{"formula": "C (amorphous, film, 1000 eV C+ implanted, fluence 5e17, 0.02 H per C, from eps_i^0.5 plot, lower than usual Tauc gap, ellipsometry)", "source": "measured", "optical gap [eV]": 0.3}
{"formula": "MnSi1.7 (film, direct, optical measurements, 298 K)", "source": "measured", "optical gap [eV]": 0.7}
{"formula": "ZnO (P63mc, film, wurtzite, undoped, direct, absorbance Tauc plot)", "source": "measured", "optical gap [eV]": 3.2}
{"formula": "Bi2Se3 (film, as-grown SILAR film)", "source": "measured", "optical gap [eV]": 0.4}
{"formula": "BaBi2O6 (diffuse reflectance)", "source": "measured", "optical gap [eV]": 2.6}
{"formula": "TiO2 (P42/mnm, rutile, absorption edge of pigment)", "source": "measured", "optical gap [eV]": 3.0}
{"formula": "CuInSe2 (film, polycrystalline device absorber layer)", "source": "measured", "optical gap [eV]": 1.0}
{"formula": "Si (photon energy where absorption coefficient is 100 cm-1, 298 K)", "source": "measured", "optical gap [eV]": 1.2}
{"formula": "AlSb (approximate value, 298 K)", "source": "measured", "optical gap [eV]": 1.5}
{"formula": "SnS (film, orthorhombic, direct, chemical bath deposited)", "source": "measured", "optical gap [eV]": 1.4}
{"formula": "Si (amorphous, film, hydrogenated (a-Si:H), glow discharge from silane at 260 C, optical absorption)", "source": "measured", "optical gap [eV]": 1.8}
{"formula": "ZnS (approximate one-photon absorption edge, Cu-doped)", "source": "measured", "optical gap [eV]": 3.7}